As measured, SiC (highest value obtained, drift, 300 K) is found to have a hole mobility of 40 cm²/(V s).
PbTe (9.2e+17 carriers per cm³, p-type, carrier density from 77 K Hall coefficient, Hall, 296 K) was studied experimentally, and its hole mobility equals 855 cm²/(V s).
As measured, Sb2S3 (Pnma, orthorhombic) is found to have a hole mobility of 45 cm²/(V s).
SnSe (polycrystal, 2.1e+17 carriers per cm³, undoped, ball-milled 50 h, sintered 0.5 h, Hall) was studied experimentally, and its hole mobility equals 1.59 cm²/(V s).
InP (cubic, 300 K) was studied experimentally, and its hole mobility equals 150 cm²/(V s).
As measured, WSe2 is found to have a hole mobility of 80 cm²/(V s).
PbS (film, p-type, thermally evaporated polycrystalline film, Hall) was studied experimentally, and its hole mobility equals 2.04 cm²/(V s).
IrSb3 (Im-3, 1.9e+19 carriers per cm³, skutterudite, p-type, 298 K) was studied experimentally, and its hole mobility equals 1150 cm²/(V s).
As measured, In0.54Ga0.46As0.92P0.08 (film, 3.1e+18 carriers per cm³, p-type, Cd-doped LPE epilayer, Yb added to melt, 300 K) is found to have a hole mobility of 47 cm²/(V s).
As measured, InSb (bulk, 300 K) is found to have a hole mobility of 750 cm²/(V s).
As measured, CoSb3 (Im-3, polycrystal, 4.4e+18 carriers per cm³, skutterudite, Hall, 298 K) is found to have a hole mobility of 1944 cm²/(V s).
As measured, GaAs (impurity concentration 1e18 cm-3, 300 K) is found to have a hole mobility of 160 cm²/(V s).